{"formula": "C (diamond, low-field)", "source": "lab-measured", "electron mobility [cm²/(V s)]": 2200}
{"formula": "CdS (hexagonal, 300 K)", "source": "lab-measured", "electron mobility [cm²/(V s)]": 300}
{"formula": "GaN (film, approximate value, undoped MOCVD film, Hall)", "source": "lab-measured", "electron mobility [cm²/(V s)]": 200}
{"formula": "NbO2 (low-temperature phase (distorted rutile), polaron, along a, drift, 435 K)", "source": "lab-measured", "electron mobility [cm²/(V s)]": 0.114}
{"formula": "GaAs (1.1e+08 carriers per cm³, semi-insulating, annealed at 950 C, tail of ingot, Hall, 300 K)", "source": "lab-measured", "electron mobility [cm²/(V s)]": 7630}
{"formula": "PbTe (Fm-3m, rock-salt, 300 K)", "source": "lab-measured", "electron mobility [cm²/(V s)]": 2100}
{"formula": "Si (n-type, neutron-transmutation doped, flux 8e17 cm-2, annealed, Hall)", "source": "lab-measured", "electron mobility [cm²/(V s)]": 1620}
{"formula": "Si (doping 1e16 cm-3)", "source": "lab-measured", "electron mobility [cm²/(V s)]": 1400}
{"formula": "InP (film, 1.3e+15 carriers per cm³, n-type, undoped epitaxial layer, GSMBE, Hall, 77 K)", "source": "lab-measured", "electron mobility [cm²/(V s)]": 49080}
{"formula": "ZnO (5.4e+18 carriers per cm³, B-doped, n-type, Hall, 298 K)", "source": "lab-measured", "electron mobility [cm²/(V s)]": 9.5}
{"formula": "GaAs (cubic, 298 K)", "source": "lab-measured", "electron mobility [cm²/(V s)]": 9000}
{"formula": "Si (Fd-3m, diamond, intrinsic or unintentionally doped, 300 K)", "source": "lab-measured", "electron mobility [cm²/(V s)]": 1400}